Values from experiment

Task: give the experimental result for Ti(H2O)6Cl3.
Answer: Curie-Weiss temperature -22 K

Q: What Curie-Weiss temperature has been measured for HoVO3 (distorted perovskite, annealed sample)?
A: 0 K.

Task: give the experimental result for NdRu4Sb12 (Im-3, filled skutterudite, low-temperature Curie-Weiss fit below 50 K).
Answer: Curie-Weiss temperature 1.3 K

Q: What Curie-Weiss temperature has been measured for GeCu2O4 (spinel)?
A: -89 K.

Task: give the experimental result for NaCrO2.
Answer: Curie-Weiss temperature -290 K

Q: What Curie-Weiss temperature has been measured for LaCo2P2 (along [100])?
A: 135 K.

Task: give the experimental result for CoSO4(H2O)7 (Curie-Weiss fit to paramagnetic susceptibility).
Answer: Curie-Weiss temperature -14 K

Task: give the experimental result for Dy2PdSi3.
Answer: Curie-Weiss temperature 4 K

Q: What Curie-Weiss temperature has been measured for CuSO4(H2O)5 (along perpendicular to tetragonal axis of Cu octahedron)?
A: 2 K.

Q: What Curie-Weiss temperature has been measured for Pb0.936Gd0.064Te (Fm-3m, NaCl structure, n-type, Curie-Weiss fit over 20-200 K)?
A: -2.6 K.

Q: What Curie-Weiss temperature has been measured for NH4Fe(SO4)2(H2O)12?
A: -0 K.

Task: give the experimental result for NaDyMnWO6 (P21).
Answer: Curie-Weiss temperature -19 K

Task: give the experimental result for Dy (hexagonal, along c).
Answer: Curie-Weiss temperature 121 K

Task: give the experimental result for MnO2 (P42/mnm, β (rutile), Curie-Weiss fit above the Néel temperature).
Answer: Curie-Weiss temperature -783 K

Task: give the experimental result for GdRh2Si2 (along c).
Answer: Curie-Weiss temperature 6.5 K

Task: give the experimental result for CeAg2Si2 (I4/mmm, polycrystal, ThCr2Si2 type, 100 to 300 K).
Answer: Curie-Weiss temperature -15 K